Experimental results

When Mo6Se5I3 is measured, the superconducting temperature is 4.2 K.
When ZrNi2Ga (Fm-3m, Heusler) is measured, the superconducting temperature is 2.85 K.
Researchers measured AuPb3 (tetragonal) and found that its superconducting temperature is 4.4 K.
Researchers measured Bi2Sr2CaCu2O8 (Fmmm, highest Tc, O8+delta) and found that its superconducting temperature is 96 K.
Researchers measured NbN (diffusion wires) and found that its superconducting temperature is 16.1 K.
Researchers measured Bi2Sr2Dy1.64Ce0.36Cu2O10 (P4/nmm) and found that its superconducting temperature is 27 K.
When C8.8K (hexagonal, intercalated graphite) is measured, the superconducting temperature is 0.125 K.
When Na2KC60 (polycrystal) is measured, the superconducting temperature is 2.5 K.
When Ga (β) is measured, the superconducting temperature is 5.962 K.
When YBa2Cu3O7 (film, sputtered film on MgO, oxygen content not measured) is measured, the superconducting temperature is 88 K.
Researchers measured KHo2Fe4As4O2 (I4/mmm, 12442) and found that its superconducting temperature is 36 K.
Researchers measured YBa2Cu3O7 (orthorhombic, approximate value) and found that its superconducting temperature is 90 K.